| formula | refractive index, experimental |
|---|---|
| FePO4(H2O)2 (P21/c, at 589 nm, phosphosiderite, greatest principal value) | 1.738 |
| GeO2 (amorphous) | 1.62 |
| CaCO3 (at 397 nm, aragonite, least principal value) | 1.5423 |
| ZnSe (polycrystal, at 1400 nm, CVD) | 2.4609 |